Experimental results

Researchers measured U(Pt0.98Pd0.02)3 and found that its Néel temperature is 3.6 K.
When FeS (P63/mmc, NiAs type) is measured, the Néel temperature is 600 K.
When AlCr2 is measured, the Néel temperature is 598 K.
Researchers measured Na2IrO3 (zigzag magnetic order) and found that its Néel temperature is 18 K.
When Er (onset of sinusoidal moment ordering) is measured, the Néel temperature is 85 K.
When FeTe (tetragonal, between PbO (B10) and Cu2Sb (C38) types, nominal formula, actual composition near FeTe0.9) is measured, the Néel temperature is 63 K.
When Cu3(CO3)2(OH)2 is measured, the Néel temperature is 1.9 K.
Researchers measured Fe2O3 (α, rhombohedral) and found that its Néel temperature is 953 K.
When EuCo2P2 (I4/mmm, ThCr2Si2 type) is measured, the Néel temperature is 66 K.
When Ru2MnGe is measured, the Néel temperature is 316 K.
When Eu (bcc, approximate) is measured, the Néel temperature is 90 K.
Researchers measured SmFeO3 and found that its Néel temperature is 674 K.
When UIr2Ge2 (LT, primitive orthorhombic) is measured, the Néel temperature is 33 K.
Researchers measured Ba(Fe0.75Al0.25)2O4 and found that its Néel temperature is 640 K.
Researchers measured Zn0.4Ni0.6Cr2O4 (polycrystal, spinel) and found that its Néel temperature is 30 K.
When MnCl2(H2O)4 is measured, the Néel temperature is 1.6 K.